{"formula": "CaB3O5(OH) (P21/c, fabianite)", "source": "experimental", "density [g/cm³]": 2.8}
{"formula": "ZrC (Fm-3m, NaCl type, theoretical density)", "source": "experimental", "density [g/cm³]": 6.6}
{"formula": "Zn (pressed, 288 K)", "source": "experimental", "density [g/cm³]": 7.2}
{"formula": "Os (hexagonal)", "source": "experimental", "density [g/cm³]": 23}
{"formula": "BaFeSi4O10 (gillespite)", "source": "experimental", "density [g/cm³]": 3.4}
{"formula": "PtO2 (P-3m1)", "source": "experimental", "density [g/cm³]": 10}
{"formula": "NH4NO3 (solid, 298 K)", "source": "experimental", "density [g/cm³]": 1.7}
{"formula": "Ba2EuSbO6 (Fm-3m)", "source": "experimental", "density [g/cm³]": 7}
{"formula": "Mo (theoretical (fully dense))", "source": "experimental", "density [g/cm³]": 10}
{"formula": "Na3Sb", "source": "experimental", "density [g/cm³]": 2.7}
{"formula": "MnO (Fm-3m, manganosite, approximate, natural mineral)", "source": "experimental", "density [g/cm³]": 5.4}
{"formula": "Zn(HSeO3)2(H2O)4 (calculated from cell)", "source": "experimental", "density [g/cm³]": 2.7}
{"formula": "BeAl2O4 (chrysoberyl, from specific gravity)", "source": "experimental", "density [g/cm³]": 3.7}
{"formula": "U (Im-3m, γ, bcc, 1073 K)", "source": "experimental", "density [g/cm³]": 18}
{"formula": "Al6Si2O13 (ceramic, mullite, void-free value, corrected for porosity)", "source": "experimental", "density [g/cm³]": 3.2}
{"formula": "Ge (Fd-3m, diamond, 300 K)", "source": "experimental", "density [g/cm³]": 5.3}
{"formula": "Mn (α, 293 K)", "source": "experimental", "density [g/cm³]": 7.5}
{"formula": "AlPO4 (berlinite, calculated from X-ray cell)", "source": "experimental", "density [g/cm³]": 2.6}
{"formula": "Na12K3Ca6Fe3Zr3Si26O73(OH)Cl2 (R3m, davinciite, calculated from X-ray cell)", "source": "experimental", "density [g/cm³]": 2.8}
{"formula": "FeS2 (pyrite, from specific gravity)", "source": "experimental", "density [g/cm³]": 5}
{"formula": "K3Fe(CN)6 (290 K)", "source": "experimental", "density [g/cm³]": 1.8}
{"formula": "CuZn (Pm-3m, zhanghengite, calculated from X-ray cell)", "source": "experimental", "density [g/cm³]": 8.3}
{"formula": "MgTi2O5 (theoretical full density)", "source": "experimental", "density [g/cm³]": 3.7}
{"formula": "Ge2Bi2Te5 (cubic, metastable phase, calculated from lattice parameter, 87 K)", "source": "experimental", "density [g/cm³]": 7}
{"formula": "CaF2 (Fm-3m, fluorite, 298 K)", "source": "experimental", "density [g/cm³]": 3.2}
{"formula": "PbSO4 (anglesite, printed as specific gravity)", "source": "experimental", "density [g/cm³]": 6.4}
{"formula": "NaKThF6 (P-3, calculated from X-ray cell)", "source": "experimental", "density [g/cm³]": 5}
{"formula": "Dy (293 K)", "source": "experimental", "density [g/cm³]": 8.5}
{"formula": "Al2O3 (sapphire, rounded value)", "source": "experimental", "density [g/cm³]": 4}
{"formula": "La0.9Ba0.1F2.9 (approximate value)", "source": "experimental", "density [g/cm³]": 5.8}
{"formula": "H2O (P63/mmc, ice, hexagonal, 273 K)", "source": "experimental", "density [g/cm³]": 0.92}
{"formula": "IrSi (Pnma, MnP type)", "source": "experimental", "density [g/cm³]": 13}